Values from experiment

compound, source, defect level above the valence band [eV]
"Si ((+/0), activation enthalpy, for NiH complex)", experimental, 0.49
"ZnSe (for Mn, 298 K)", experimental, 0.65